Values from experiment

Experiments find that PbGe4O9 (at 589 nm, otjisumeite, greatest principal value) has a refractive index of 1.9.
Experiments find that CdSe (below the gap) has a refractive index of 2.5.
Experiments find that K2Cu3O(SO4)3 (at 589 nm, least principal value) has a refractive index of 1.6.
Experiments find that NaCaAlSi2O7 (at 589 nm, tetragonal, along c) has a refractive index of 1.6.
Experiments find that Be2SiO4 (at 589 nm, phenacite, single listed index) has a refractive index of 1.6.
Experiment gives NH4La(SeO4)2 (at 589 nm, least principal value) a refractive index of 1.7.
Experiments find that TiO2 (Pbca, at 589 nm, brookite, greatest principal value, 573 K) has a refractive index of 2.7.
Experiments find that FeAsO4(H2O)2 (at 589 nm, scorodite, natural crystal, Tsumeb, Namibia, least principal value) has a refractive index of 1.8.
Experiment gives K0.016Na0.87Ca0.114Al1.114Si2.886O8 (at 589 nm, plagioclase, natural, unheated, greatest principal value) a refractive index of 1.5.
Experiment gives NaCl (Fm-3m, at 1500 nm, rock salt, read from a plotted curve) a refractive index of 1.5.
Experiment gives MgSO4(H2O)6 (C2/c, at 589 nm, hexahydrite, middle principal value, 298 K) a refractive index of 1.5.
Experiments find that SiC (film, visible) has a refractive index of 2.7.
Experiments find that Cu2(OH)AsO4 (P21/c, at 589 nm, olivenite, middle principal value) has a refractive index of 1.8.
Experiment gives ZrO2 (at 633 nm, bulk) a refractive index of 2.1.
Experiment gives InP (at 619.9 nm, 524 K) a refractive index of 3.6.
Experiments find that Ba1.79Na0.89K0.06Ca0.03Fe0.18Al4.69Si11.25O32(H2O)12.8 (at 589 nm, harmotome, greatest principal value) has a refractive index of 1.5.
Experiment gives Al2O3 (sapphire, approximate, visible light) a refractive index of 1.8.
Experiment gives Mg2SiO4 (beta, mean index of birefringent phase) a refractive index of 1.7.
Experiments find that NaF (at 546 nm, 293 K) has a refractive index of 1.3.
Experiment gives K4CdCl6 (at 589 nm, along c, 298 K) a refractive index of 1.6.
Experiments find that Au (film, at 400 nm, thick annealed film) has a refractive index of 1.4.
Experiments find that Na2ZrSi4O11 (at 589 nm, monoclinic) has a refractive index of 1.6.
Experiments find that BaAl2Si2O8 (at 589 nm, celsian, least principal value) has a refractive index of 1.6.
Experiment gives FeWO4 (P2/c, at 589 nm, ferberite, least principal value) a refractive index of 2.3.
Experiments find that GaAs (at 1360 nm) has a refractive index of 3.4.
Experiments find that MnAl2Si2O6(OH)4 (Ccce, at 589 nm, carpholite, greatest principal value) has a refractive index of 1.6.
Experiments find that LiNbO3 (at 1058.2 nm, trigonal, in the basal plane) has a refractive index of 2.2.
Experiment gives KCo(NH3)2(NO2)4 (least principal value) a refractive index of 1.7.
Experiments find that Ni6Fe2(CO3)(OH)16(H2O)4 (at 589 nm, reevesite, Barberton sample, along c) has a refractive index of 1.6.
Experiments find that CsBr (at 4000 nm) has a refractive index of 1.7.
Experiments find that CdS has a refractive index of 2.3.
Experiments find that LiIO3 (at 1064.2 nm, in the basal plane) has a refractive index of 1.9.